Laboratory data

## AlN (P63mc, wurtzite)
Experimental results
nanoindentation hardness: 18 GPa

## Ta2O5 (film, ion-beam sputtered, 150 nm on fused silica)
Experimental results
nanoindentation hardness: 9.6 GPa